LaNi is a metal, with no forbidden gap. What is the forbidden gap of LaPd2B2C? It has none, as it is a metal.